Experimental results

As measured, U (isotropic) is found to have a Poisson's ratio of 0.21.

As measured, Ta is found to have a Poisson's ratio of 0.337.

GaAs (along [001]) was studied experimentally, and its Poisson's ratio equals 0.31.

As measured, Bi2S2.91Cl0.09 (polycrystal, 298 K) is found to have a Poisson's ratio of 0.19.

As measured, SiC (ceramic, 97% dense, 293 K) is found to have a Poisson's ratio of 0.16.

Mn2SiO4 (isotropic, derived from measured elastic moduli, 500 K) was studied experimentally, and its Poisson's ratio equals 0.316.

Si3N4 (crystalline form, bulk value) was studied experimentally, and its Poisson's ratio equals 0.28.

SiO2 (amorphous, bulk fused silica) was studied experimentally, and its Poisson's ratio equals 0.17.

As measured, Ce (γ (fcc)) is found to have a Poisson's ratio of 0.24.

As measured, Bi6Cu2Se3BrO6 (polycrystal) is found to have a Poisson's ratio of 0.26.

SiO2 (amorphous, film) was studied experimentally, and its Poisson's ratio equals 0.186.

Pb (approximate typical value) was studied experimentally, and its Poisson's ratio equals 0.43.